NaCeP2Se6 (NaCe[P2Se6] type, monoclinic) was studied experimentally, and its monoclinic angle β equals 111.27 °.
As measured, Ag2CuPbBi6S13 (mummeite) is found to have a monoclinic angle β of 92.9 °.
As measured, Ag2(VO2)(PO4) is found to have a monoclinic angle β of 90.38 °.
As measured, BaBi0.25Pb0.75O3 (ceramic, perovskite, pseudo-monoclinic cell, pseudo-monoclinic perovskite subcell, a = c, 293 K) is found to have a monoclinic angle β of 90.19 °.
As measured, Dy2Rh3Ge5 (Lu2Co3Si5 type) is found to have a monoclinic angle β of 92 °.
As measured, CsBi4Te6 is found to have a monoclinic angle β of 101.44 °.
As measured, BiB3O6 (α) is found to have a monoclinic angle β of 105.62 °.
As measured, LiGaBr4 (LiAlCl4 type) is found to have a monoclinic angle β of 93.14 °.